As measured, Cu0.48Ni0.52 (at 589.3 nm, composition converted from 50 vol% Ni) is found to have a reflectance of 61 %.

Ag4SeS (at 625 nm, aguilarite, in air, unpolarised, mean of natural mineral) was studied experimentally, and its reflectance equals 31.7 %.

Cu3Se2 (at 546 nm, umangite, R'e, apparent extraordinary ray, may be oblique to c, along c) was studied experimentally, and its reflectance equals 16 %.

Pt (Fm-3m, at 580 nm, fcc, natural mineral, polished section) was studied experimentally, and its reflectance equals 64.8 %.

Cr (at 300 nm, 25 deg incidence, bright metal surface, 298 K) was studied experimentally, and its reflectance equals 48 %.

Ni (at 7000 nm, polished surface) was studied experimentally, and its reflectance equals 96 %.

As measured, IrAs2 (P21/c, at 650 nm, iridarsenite, R1, natural grain with minor Ru) is found to have a reflectance of 41.4 %.

As measured, Ag3SbS3 (at 589 nm, pyrargyrite, along c) is found to have a reflectance of 26.5 %.

W (at 579 nm, computed from measured optical constants) was studied experimentally, and its reflectance equals 48.6 %.

As measured, V7S8 (P3221, at 470 nm, eliopoulosite, Re' (partly extraordinary), natural, about 6% Ni, Fe, Co, Mo for V) is found to have a reflectance of 35.7 %.

CaWO4 (I41/a, at 546 nm, scheelite, polished section) was studied experimentally, and its reflectance equals 11.6 %.

Ag (film, at 1000 nm) was studied experimentally, and its reflectance equals 98.9 %.

As measured, CoS2 (Pa-3, at 700 nm, cattierite, natural mineral, minor Ni and Fe) is found to have a reflectance of 43.3 %.

As measured, RuAsS (at 546 nm, ruarsite, natural mineral, polished section) is found to have a reflectance of 44.1 %.

AgSbS2 (miargyrite, white light, in air, polished section) was studied experimentally, and its reflectance equals 36 %.

RuS2 (Pa-3, at 700 nm, laurite) was studied experimentally, and its reflectance equals 36.2 %.

MgFe2O4 (at 589 nm, magnesioferrite, natural mineral, may contain Fe2+, Mn, Al, Ti) was studied experimentally, and its reflectance equals 16.8 %.

As measured, Tl2S (R-3, at 546 nm, carlinite, R2, higher of the bireflectance pair) is found to have a reflectance of 40.1 %.

Mn7SiO12 (braunite, white light (3050 K source), relative to pyrite 54.5%, mean over orientations, 298 K) was studied experimentally, and its reflectance equals 18.8 %.

Cu2S (at 600 nm, chalcocite, mean over polished natural grains, unpolarised) was studied experimentally, and its reflectance equals 28.5 %.

As measured, Co (at 12030 nm) is found to have a reflectance of 96.6 %.

Ag8GeS6 (at 640 nm, argyrodite, orthorhombic, natural mineral, may contain Sn) was studied experimentally, and its reflectance equals 24.8 %.

Fe3O4 (magnetite, visible white light, no single wavelength) was studied experimentally, and its reflectance equals 21 %.

Ag (at 520 nm) was studied experimentally, and its reflectance equals 94 %.

As measured, CaF2 (fluorite, polished section, visible light) is found to have a reflectance of 3 %.

AgBr (at 33000 nm, residual-ray band) was studied experimentally, and its reflectance equals 11.7 %.

As measured, TlAg2Au3Sb10S10 (at 700 nm, criddleite, R1, lower reflectance of anisotropic section) is found to have a reflectance of 32.5 %.

As measured, Pb9Sb22S42 (P63, at 640 nm, zinkenite, R1, lower of anisotropic pair) is found to have a reflectance of 34.6 %.

CuBiS2 (emplectite, white light, natural mineral, mean value) was studied experimentally, and its reflectance equals 38.5 %.

As measured, MnO(OH) (at 546 nm, manganite, in air, R2 (maximum, polarised)) is found to have a reflectance of 20.5 %.

As measured, Pt (at 600 nm, thick layer) is found to have a reflectance of 64 %.

Cu5FeS4 (Pbca, at 700 nm, bornite) was studied experimentally, and its reflectance equals 30.6 %.